Laboratory data

ThBr4(H2O)7 (298 K) | lab-measured | formation enthalpy -753.7 kcal/mol
MgFe2O4 (298 K) | lab-measured | formation enthalpy -341.4 kcal/mol
Be4B (298 K) | lab-measured | formation enthalpy -18.8 kcal/mol
PbSe (Fm-3m, NaCl type, 298 K) | lab-measured | formation enthalpy -23.8 kcal/mol
PbF2 (298 K) | lab-measured | formation enthalpy -159.5 kcal/mol
AgF | lab-measured | formation enthalpy -50 kcal/mol
NaIO3 (298 K) | lab-measured | formation enthalpy -117.28 kcal/mol
BaSeO4 (298 K) | lab-measured | formation enthalpy -280 kcal/mol
CaCO3 (precipitated, 291 K) | lab-measured | formation enthalpy -287.8 kcal/mol
Ni2P (298 K) | lab-measured | formation enthalpy -44 kcal/mol
PbCl2 | lab-measured | formation enthalpy -85.2 kcal/mol
MnSO4 (298 K) | lab-measured | formation enthalpy -254.5 kcal/mol